Laboratory data

According to lab measurements, NaAlSi3O8 (for O, 873 to 1073 K) has an activation energy of diffusion of 1.6 eV.
In the laboratory, GaAs (for Al, 1123 to 1373 K) shows an activation energy of diffusion of 4.3 eV.
According to lab measurements, Ni (for He) has an activation energy of diffusion of 0.81 eV.
According to lab measurements, CsF (polycrystal, for Cs, 753 to 913 K) has an activation energy of diffusion of 1.7 eV.
According to lab measurements, AgBr (for Cu, 343 to 678 K) has an activation energy of diffusion of 0.46 eV.
According to lab measurements, Cd (P63/mmc, hcp, for Cd, in the basal plane, 420 to 600 K) has an activation energy of diffusion of 0.85 eV.
According to lab measurements, AgCl (interstitialcy mechanism, for Ag, 653 to 713 K) has an activation energy of diffusion of 1.1 eV.
In the laboratory, Al (for Cu) shows an activation energy of diffusion of 1.5 eV.
According to lab measurements, Si (furnace annealing, from heavily doped polysilicon layer, for P, along [111], 1173 to 1423 K) has an activation energy of diffusion of 2.6 eV.
According to lab measurements, Cu3Sn (for Sn) has an activation energy of diffusion of 1.2 eV.
In the laboratory, Cu (lattice diffusion, for Cu) shows an activation energy of diffusion of 2.2 eV.
In the laboratory, Fe (dilute, for S, 1184 to 1665 K) shows an activation energy of diffusion of 2.3 eV.